[measured] ThS2 (Pnma, 298.15 K): heat capacity = 74.7 J/(mol K)
[measured] Mg (mean over 0 to 100 C, 273 to 373 K): heat capacity = 25.13 J/(mol K)
[measured] B2O3 (hexagonal, 298 K): heat capacity = 62.8 J/(mol K)
[measured] FeAs2 (loellingite, 298 K): heat capacity = 70.83 J/(mol K)
[measured] Na2O2 (298 K): heat capacity = 90 J/(mol K)
[measured] Ca12Al14O33 (296.75 K): heat capacity = 1081 J/(mol K)
[measured] Be (standard conditions): heat capacity = 16.45 J/(mol K)
[measured] Mo (bcc, 298.15 K): heat capacity = 24.06 J/(mol K)
[measured] Na2B4O7(H2O)10 (borax, monoclinic, 298 to 323 K): heat capacity = 614.5 J/(mol K)
[measured] NaNO3 (273 K): heat capacity = 87.95 J/(mol K)
[measured] B (amorphous, 298 K): heat capacity = 11.95 J/(mol K)
[measured] Bi (298.15 K): heat capacity = 26.25 J/(mol K)
[measured] NH4H2AsO4 (298 K): heat capacity = 151.2 J/(mol K)
[measured] Li (298 K): heat capacity = 24.18 J/(mol K)
[measured] Na (273 K): heat capacity = 28.01 J/(mol K)
[measured] HgO (red, 296 K): heat capacity = 45.4 J/(mol K)